CsCdTbSe3
Band gap: 2.67 eV

RhSe3
Band gap: 0.7 eV